Laboratory data

Ag (for S, 873 to 1173 K) was studied experimentally, and its activation energy of diffusion equals 168 kJ/mol. As measured, Ag0.94Sn0.06 (for Ag, 893 to 1073 K) is found to have an activation energy of diffusion of 155 kJ/mol. Au (self-diffusion, for Au) was studied experimentally, and its activation energy of diffusion equals 176 kJ/mol. As measured, Th (beta, for O, 1713 to 1973 K) is found to have an activation energy of diffusion of 46 kJ/mol. BeO (for O) was studied experimentally, and its activation energy of diffusion equals 285 kJ/mol. As measured, Ni0.983W0.017 (polycrystal, for W, 1373 to 1568 K) is found to have an activation energy of diffusion of 306 kJ/mol. As measured, Fe (α, dilute, below 1800 K, for W) is found to have an activation energy of diffusion of 293 kJ/mol. As measured, Nb (chemical diffusion, limit of 0% Ti, for Ti, 1273 to 1863 K) is found to have an activation energy of diffusion of 293 kJ/mol. As measured, KCl (above 670 K, for Ar) is found to have an activation energy of diffusion of 37 kJ/mol. As measured, MgO (for Be, 1273 to 1973 K) is found to have an activation energy of diffusion of 154 kJ/mol. Cr0.344Ni0.656 (polycrystal, for Ni, 1223 to 1473 K) was studied experimentally, and its activation energy of diffusion equals 290 kJ/mol. As measured, Nb (chemical interdiffusion, for Mo, 2073 to 2438 K) is found to have an activation energy of diffusion of 553 kJ/mol. Au (for Au, 1123 to 1323 K) was studied experimentally, and its activation energy of diffusion equals 177 kJ/mol. InP (for In, 1120 to 1270 K) was studied experimentally, and its activation energy of diffusion equals 373 kJ/mol. Ti (beta, for Zr, 1193 to 1773 K) was studied experimentally, and its activation energy of diffusion equals 148 kJ/mol. As measured, Ag (for Sb, 743 to 1215 K) is found to have an activation energy of diffusion of 160 kJ/mol. Fe (bcc, for Fe) was studied experimentally, and its activation energy of diffusion equals 281 kJ/mol. As measured, Fe2O3 (for Fe, 1033 to 1573 K) is found to have an activation energy of diffusion of 469 kJ/mol. Fe (α, chemical diffusion, about 0 at% Si, for Si, 1073 to 1673 K) was studied experimentally, and its activation energy of diffusion equals 249 kJ/mol. H2O (P63/mmc, ice Ih, for O) was studied experimentally, and its activation energy of diffusion equals 60 kJ/mol. As measured, Fe (Fm-3m, γ, fcc, interstitial diffusion, for C) is found to have an activation energy of diffusion of 147 kJ/mol. As measured, Na (polycrystal, for Sn, 316 to 363 K) is found to have an activation energy of diffusion of 44 kJ/mol. Mo0.4Ti0.6 (β, chemical interdiffusion, for Mo, 1483 to 1873 K) was studied experimentally, and its activation energy of diffusion equals 255 kJ/mol. As measured, Ge (for Cu, 900 to 1200 K) is found to have an activation energy of diffusion of 17 kJ/mol. As measured, Fe (α, for Fe) is found to have an activation energy of diffusion of 247 kJ/mol. InSb (for Ge, 600 to 770 K) was studied experimentally, and its activation energy of diffusion equals 92 kJ/mol. Ag (fcc, lattice self-diffusion, for Ag) was studied experimentally, and its activation energy of diffusion equals 170 kJ/mol. BaO (for Ba, 1173 to 1223 K) was studied experimentally, and its activation energy of diffusion equals 101 kJ/mol.